Task: give the experimental result for SnO (tetragonal, black, for Sn, 300 K).
Answer: quadrupole splitting 1.36 mm/s

Q: What quadrupole splitting has been measured for Mg1.068Fe0.932SiO4 (olivine, for Fe)?
A: 2.93 mm/s.

Q: What quadrupole splitting has been measured for FeF2 (P42/mnm, rutile, for Fe, 78.21 K)?
A: 2.92 mm/s.

Q: What quadrupole splitting has been measured for FeNiF5(H2O)7 (for Fe, 293 K)?
A: 0.52 mm/s.

Q: What quadrupole splitting has been measured for FeSi (for Fe, 4 K)?
A: 0.74 mm/s.

Task: give the experimental result for Te2O4(HNO3) (for Te, 80 K).
Answer: quadrupole splitting 6 mm/s

Task: give the experimental result for SnF2 (orthorhombic, for Sn).
Answer: quadrupole splitting 2.2 mm/s

Task: give the experimental result for Fe0.95C0.05 (martensite, Fe nearest neighbour to octahedral C, for Fe).
Answer: quadrupole splitting 0.22 mm/s

Task: give the experimental result for Gd2Fe14B (8j2 site, for Fe, 298 K).
Answer: quadrupole splitting 0.31 mm/s

Task: give the experimental result for Fe2Si2O6 (Pbca, orthoferrosilite, M2 site, for Fe, 77 K).
Answer: quadrupole splitting 2.02 mm/s

Q: What quadrupole splitting has been measured for FeTiO3 (R-3, ilmenite, ilmenite component in lunar rock, for Fe, 77 K)?
A: 1.01 mm/s.

Q: What quadrupole splitting has been measured for FeOOH (akaganeite (β), second of two doublets, for Fe, 297 K)?
A: 0.95 mm/s.

Task: give the experimental result for H3Fe(CN)6 (for Fe, 300 K).
Answer: quadrupole splitting 1.26 mm/s

Q: What quadrupole splitting has been measured for Mg0.9Fe0.1SiO3 (garnet, octahedral Fe2+; quenched from 18 GPa, 1800 C, for Fe, 298 K)?
A: 1.39 mm/s.

Task: give the experimental result for KAu(SCN)4 (liquid helium temperature, for Au).
Answer: quadrupole splitting 2.04 mm/s

Q: What quadrupole splitting has been measured for LaFe4Sb12 (Im-3, filled skutterudite, for Fe)?
A: 0.374 mm/s.

Task: give the experimental result for Cu0.91Fe0.09O (powder, monoclinic, doublet D1, more asymmetric Fe3+ site, crystallites about 37-40 nm, for Fe, 298 K).
Answer: quadrupole splitting 1.1 mm/s

Task: give the experimental result for ZnFe2O4 (spinel, octahedral Fe3+, for Fe, 298 K).
Answer: quadrupole splitting 0.41 mm/s

Task: give the experimental result for Fe2Hf (for Fe, 298 K).
Answer: quadrupole splitting 0.41 mm/s

Task: give the experimental result for Zn0.95Fe0.05S (sphalerite, tetrahedral Fe2+, 46% component, for Fe, 298 K).
Answer: quadrupole splitting 0.6 mm/s

Task: give the experimental result for Li7Sn2 (4h site, for Sn, 298 K).
Answer: quadrupole splitting 1.33 mm/s

Task: give the experimental result for Ag5Fe3F14 (for Fe, 300 K).
Answer: quadrupole splitting 0.817 mm/s

Q: What quadrupole splitting has been measured for FeOOH (akaganeite, for Fe, 300 K)?
A: 0.62 mm/s.

Task: give the experimental result for CaLaBa(Cu0.95Fe0.05)3O7 (P4/mmm, polycrystal, tetragonal, species G, fresh sample, for Fe, 298 K).
Answer: quadrupole splitting 0.58 mm/s